Experiments find that BaTiO3 (ceramic) has a Young's modulus of 118 GPa. Experiments find that Al (polycrystal, hard drawn) has a Young's modulus of 71 GPa.